| compound | elastic constant C44 [GPa], measured |
|---|---|
| Pb (80 K) | 18.4 |